By experiment, one obtains for HfW2 (Fd-3m, Cu2Mg type, HV10) a Vickers hardness of 970 kgf/mm².

Measurements on Al2O3 (ceramic, HV0.3, 99.7% purity, sintered, density 3.9 g/cm3) yield a Vickers hardness of 1700 kgf/mm².

Measurements on Gd3Ga5O12 (Ia-3d, (111) face, garnet, Nd-doped) yield a Vickers hardness of 1300 kgf/mm².

By experiment, one obtains for Fe18.5Ni78.5Cr3 (polycrystal) a Vickers hardness of 100 kgf/mm².

Measurements on Mo0.25V0.25Ti1.5Zr0.5Nb yield a Vickers hardness of 350 kgf/mm².

Measurements on Fe75Si10B15 (amorphous, melt-spun wire) yield a Vickers hardness of 1030 kgf/mm².

Measurements on Al2O3 (ceramic, commercial ball) yield a Vickers hardness of 1650 kgf/mm².

By experiment, one obtains for KCl a Vickers hardness of 14 kgf/mm².

By experiment, one obtains for NbC a Vickers hardness of 1960 kgf/mm².

By experiment, one obtains for Ni0.823W0.177 (film, as-electrodeposited, nanocrystalline, 6.8 nm grains) a Vickers hardness of 558 kgf/mm².

By experiment, one obtains for Mg (approximate value) a Vickers hardness of 40 kgf/mm².

Measurements on CrN (film, commercial PVD hard coating, HV0.05 load) yield a Vickers hardness of 2200 kgf/mm².